Values from experiment

Measurements on Ni (dilute solute, for Ti) yield an activation energy of diffusion of 2.6452 eV. By experiment, one obtains for Al (for Al) an activation energy of diffusion of 1.476 eV. By experiment, one obtains for Pb (fcc, for Pb) an activation energy of diffusion of 1.13 eV. By experiment, one obtains for Si (for Al) an activation energy of diffusion of 3.4691 eV.